formula, source, exciton binding energy [meV]
ZnO, measured, 59.8
CdS (exciton Rydberg energy), measured, 29
"AlN (P63mc, wurtzite, 298 K)", measured, 50
CdS, measured, 27